Values from experiment

Researchers measured ZrGeTe (tetragonal) and found that its unit cell is a = 3.83 Å.

When Bi2Sr2CaCu2O8 (2212, measured cations Bi:Sr:Ca:Cu 33:30:15:29, oxygen content not determined) is measured, the unit cell is c = 30.6 Å.

When TiNiGe2 (I4/mmm, TiNiSi2 type, tetragonal) is measured, the unit cell is a = 13.04 Å, c = 4.98 Å.

Researchers measured Cr (I-43m, A12 (αMn type)) and found that its unit cell is a = 8.735 Å.

When NaMg3Al6B3Si6O27(OH)4 (R3m, dravite) is measured, the unit cell is a = 15.947 Å, c = 7.194 Å.

Researchers measured AmBr3 (orthorhombic) and found that its unit cell is a = 4.064 Å, b = 12.661 Å, c = 9.144 Å.

When Am(OH)3 (hexagonal) is measured, the unit cell is a = 6.426 Å, c = 3.745 Å.

Researchers measured AlVO4(H2O)3 (steigerite) and found that its unit cell is a = 12.92 Å, c = 10.98 Å.

When PbBi4Se1.4Te5.6 (trigonal, quenched from 500 C) is measured, the unit cell is a = 4.365 Å, c = 23.79 Å.

Researchers measured U3Co7B2 (P63/mmc, Dy3Ni7B2 type) and found that its unit cell is a = 4.98 Å, c = 13.947 Å.

When Fe0.5Rh0.5 (cF4) is measured, the unit cell is a = 3.74 Å.

When Pb2Cu2(SO4)(SeO3)(OH)4 (munakataite) is measured, the unit cell is c = 9.291 Å.